KF (for K) | measured | vacancy migration energy 0.83 eV
KI (cation vacancy, migration enthalpy, for K) | measured | vacancy migration energy 0.63 eV
Pt (Fm-3m, fcc) | measured | vacancy migration energy 1.42 eV
GaAs (activation energy of As vacancy diffusivity, for As) | measured | vacancy migration energy 1.3 eV
Fe (high purity) | measured | vacancy migration energy 0.6 eV
AgBr (for Ag, 473 to 573 K) | measured | vacancy migration energy 0.3 eV
CsCl (cation vacancy, for Cs) | measured | vacancy migration energy 0.6 eV
NaCl (for Na, 823 to 953 K) | measured | vacancy migration energy 0.78 eV